Values from experiment

| formula | standard entropy [J/(mol K)], measured |
|---|---|
| Zn (298 K) | 42 |
| Al2S3 (298 K) | 124 |